Experimental results

formula	melting point (experimental) [°C]
TiCo2 (TiCo2(c), Laves, incongruent)	1240
SF6	-51
InI (orthorhombic)	365
V	1900
LiBr (cubic)	547
LiBeF3 (incongruent)	360
NbN	2200
LiPb	482
ZrN (fcc)	2980
Ca2MgSi2O7 (akermanite, congruent)	1450
LiClO3(H2O)0.5	65
LiF (99.9% purity)	844
Ni3Al (γ′, ordered fcc)	1380
Li3PO4 (congruent)	1220
Be(BH4)2 (approximate value)	115
SrI2 (melts with decomposition)	538